Laboratory data

By experiment, one obtains for K4(H2O)4GeTe4 (monoclinic, 203 K) a monoclinic angle β of 129.93 °. Measurements on Na2PbF6 (Na2SnF6 type) yield a monoclinic angle β of 116.4 °. By experiment, one obtains for KFeSe2 a monoclinic angle β of 113.52 °. By experiment, one obtains for Ag2In2SiSe2.94S3.06 (monoclinic) a monoclinic angle β of 109.27 °. Measurements on PuB7O11(OH)(H2O)2I yield a monoclinic angle β of 90.133 °. Measurements on Cu2S (chalcocite, monoclinic) yield a monoclinic angle β of 116.35 °. Measurements on K(NbO)P2O7 yield a monoclinic angle β of 90.98 °. Measurements on Tl5Cu14Se10 yield a monoclinic angle β of 116.09 °. By experiment, one obtains for PbCl(OH) (paralaurionite) a monoclinic angle β of 117.2 °. By experiment, one obtains for Sr(B(OH)4)2 (monoclinic) a monoclinic angle β of 118.84 °. By experiment, one obtains for Pb2(UO2)3O2(PO4)2(H2O)5 (dumontite) a monoclinic angle β of 109.03 °. By experiment, one obtains for Rb0.2MnO2 (psilomelane type) a monoclinic angle β of 92.4 °. By experiment, one obtains for NbAs2 (As2Nb type) a monoclinic angle β of 119.5 °. By experiment, one obtains for Y2Ti2SiO9 (trimounsite-(Y), natural mineral) a monoclinic angle β of 95.62 °. Measurements on KB5H2O9 (100 K) yield a monoclinic angle β of 119.13 °. By experiment, one obtains for MnGa2S4 (α) a monoclinic angle β of 108 °.